Reported measurements

Measurements on Co0.7Ni0.3 (polycrystal, ferromagnetic region, for Co, 1045 to 1172 K) yield a diffusion prefactor D0 of 1.16 cm²/s. By experiment, one obtains for Ti (Im-3m, polycrystal, β, higher-energy term of two listed, for Sn, 1223 to 1873 K) a diffusion prefactor D0 of 10 cm²/s. By experiment, one obtains for CaAl2Si2O8 (anorthite, dry, for O, along parallel to (010)) a diffusion prefactor D0 of 8.4e-09 cm²/s. By experiment, one obtains for Au (polycrystal, for Sb, 1003 to 1278 K) a diffusion prefactor D0 of 0.0114 cm²/s. Measurements on Fe (γ, for H) yield a diffusion prefactor D0 of 0.011 cm²/s. By experiment, one obtains for Fe0.883Si0.117 (polycrystal, for Fe, 1073 to 1573 K) a diffusion prefactor D0 of 1.46 cm²/s. By experiment, one obtains for Ni (0.7 at.% Al, for Al, 1372 to 1553 K) a diffusion prefactor D0 of 1.87 cm²/s. By experiment, one obtains for Zr (β, high-energy term of two-exponential fit, for U, 1223 to 1773 K) a diffusion prefactor D0 of 0.36 cm²/s. By experiment, one obtains for Fe (Fm-3m, γ, fcc, for Ni) a diffusion prefactor D0 of 1.09 cm²/s. By experiment, one obtains for CdTe (In/Te source, for In, 773 to 1073 K) a diffusion prefactor D0 of 0.000322 cm²/s. Measurements on Ge (for P, 1000 to 1200 K) yield a diffusion prefactor D0 of 1.3 cm²/s. Measurements on InSb (for Li, 770 K) yield a diffusion prefactor D0 of 0.0007 cm²/s. By experiment, one obtains for Si (for Au, 973 to 1573 K) a diffusion prefactor D0 of 0.00275 cm²/s. By experiment, one obtains for Pb (0.12 at.% Ag, for Ag, 500 to 560 K) a diffusion prefactor D0 of 0.074 cm²/s. By experiment, one obtains for Ti (β, for N, 1173 to 1843 K) a diffusion prefactor D0 of 0.035 cm²/s. Measurements on Al0.3Ga0.7As (film, delta-doped, 5 s post-growth anneals, for Si, 873 to 1273 K) yield a diffusion prefactor D0 of 4e-08 cm²/s. Measurements on Ag (for Sn, 865 to 1210 K) yield a diffusion prefactor D0 of 0.255 cm²/s. Measurements on Ni (chemical diffusion, 0-0.7 at.% Al, for Al, 1373 to 1553 K) yield a diffusion prefactor D0 of 1.87 cm²/s. By experiment, one obtains for Fe0.8514Ni0.1486 (polycrystal, for Fe, 1298 to 1548 K) a diffusion prefactor D0 of 1.96 cm²/s. Measurements on Ag (Fm-3m, fcc, first term of two-exponential fit, for Ag, 550 to 1228 K) yield a diffusion prefactor D0 of 0.055 cm²/s. Measurements on KI (Fm-3m, NaCl structure, for K, 703 to 963 K) yield a diffusion prefactor D0 of 1e-05 cm²/s. Measurements on Al0.903Ag0.097 (for Ag, 673 to 868 K) yield a diffusion prefactor D0 of 0.39 cm²/s. By experiment, one obtains for Sn (for Sb, along [100], 470 to 500 K) a diffusion prefactor D0 of 77 cm²/s. Measurements on Nb (polycrystal, for C, 1203 to 2073 K) yield a diffusion prefactor D0 of 0.033 cm²/s. Measurements on CoO (for O, 1450 to 1830 K) yield a diffusion prefactor D0 of 50 cm²/s. By experiment, one obtains for Pt (13.9 at% Cu alloy, for Cu, 1314 to 1674 K) a diffusion prefactor D0 of 0.048 cm²/s. By experiment, one obtains for Si (singly negative vacancy term, at n = ni, for Sb) a diffusion prefactor D0 of 15 cm²/s. Measurements on Zr (Im-3m, β, bcc, for Zr) yield a diffusion prefactor D0 of 1.34 cm²/s. By experiment, one obtains for GaP (anomalous diffusion, for Zn, 973 to 1573 K) a diffusion prefactor D0 of 1 cm²/s. By experiment, one obtains for Si (outdiffusion, for Fe, 373 to 773 K) a diffusion prefactor D0 of 0.00063 cm²/s. Measurements on Au (dilute Sn, for Sn, 962 to 1276 K) yield a diffusion prefactor D0 of 0.0399 cm²/s. By experiment, one obtains for Zr (β, for Zr) a diffusion prefactor D0 of 0.0024 cm²/s.